Laboratory data

Experiments find that Al (high-purity, 800 K) has a thermal conductivity of 2.18 W/(cm K).
Experiment gives HgSe (6e+18 carriers per cm³, total, n-type, 300 K) a thermal conductivity of 0.035 W/(cm K).
Experiments find that Zn (purity at least 99.9%, 70 K) has a thermal conductivity of 1.48 W/(cm K).
Experiments find that Mo (2073 K) has a thermal conductivity of 0.9 W/(cm K).
Experiment gives Al2O3 (R-3c, corundum, ruby, about 0.05 wt% Cr2O3, 77 K) a thermal conductivity of 10 W/(cm K).
Experiments find that HgTe (3e+17 carriers per cm³, total, n-type, 300 K) has a thermal conductivity of 0.027 W/(cm K).
Experiments find that N2 (solid, solid nitrogen, approximate value, 4 K) has a thermal conductivity of 0.057 W/(cm K).
Experiment gives Al2O3 (ceramic, corundum, 298 K) a thermal conductivity of 0.192 W/(cm K).